Measured properties

In the laboratory, CaO (Fm-3m, NaCl structure, at X, 2 K) shows a smallest direct gap of 6.88 eV.
According to lab measurements, GaP (at zone centre) has a smallest direct gap of 2.9 eV.
In the laboratory, GaP shows a smallest direct gap of 2.74 eV.
In the laboratory, Si (E0' transition, high purity, optical reflectivity, 300 K) shows a smallest direct gap of 3.4 eV.
In the laboratory, Si (Fd-3m, diamond, onset of direct transitions) shows a smallest direct gap of 3.45 eV.
In the laboratory, ReSi1.75 (P1, triclinic, optical measurements, 298 K) shows a smallest direct gap of 0.36 eV.
According to lab measurements, FeSi2 (film, β, epitaxial film, photoreflectance) has a smallest direct gap of 0.91 eV.
In the laboratory, GaP (at zone centre, 0 K) shows a smallest direct gap of 2.8 eV.
According to lab measurements, CdGa2Se4 (I-4, optical absorption) has a smallest direct gap of 2.41 eV.
In the laboratory, SrTiO3 (Pm-3m, cubic perovskite, Γ-Γ) shows a smallest direct gap of 3.75 eV.
In the laboratory, SbSI (paraelectric, E parallel to c, absorption edge, along c, 298 K) shows a smallest direct gap of 1.88 eV.
In the laboratory, Ga2O3 (R-3c, α (corundum)) shows a smallest direct gap of 5.3 eV.
According to lab measurements, GaAs0.48P0.52 (film, n~1e17 cm-3, optical, 295 K) has a smallest direct gap of 2.1 eV.
In the laboratory, GaP (F-43m, zincblende, at zone centre, extrapolated to 0 K, 0 K) shows a smallest direct gap of 2.89 eV.
According to lab measurements, SnO (film, α (PbO structure), epitaxial film, direct allowed plot, approximate, optical absorption) has a smallest direct gap of 2.7 eV.
According to lab measurements, AgCl (direct transition at zone centre) has a smallest direct gap of 5.15 eV.
According to lab measurements, In2S3 (β, optical, 300 K) has a smallest direct gap of 2.03 eV.
In the laboratory, Ag0.4In1.6Te2.6 (298 K) shows a smallest direct gap of 1.06 eV.
In the laboratory, Ga2O3 (β, E parallel to c, Mg-doped (010) substrate, absorption edge, polarized transmittance, along c, 298 K) shows a smallest direct gap of 4.48 eV.
According to lab measurements, Bi (L-point gap of a semimetal, indirect band overlap, 0 K) has a smallest direct gap of 0.01 eV.
According to lab measurements, AlSb (77 K) has a smallest direct gap of 2.2 eV.
In the laboratory, SnS (amorphous, film, vacuum evaporated) shows a smallest direct gap of 2.18 eV.
According to lab measurements, AlAs (Γ valley, extrapolated to 0 K, 0 K) has a smallest direct gap of 3.1 eV.
In the laboratory, SrTiO3 (EELS and VUV spectroscopy) shows a smallest direct gap of 3.75 eV.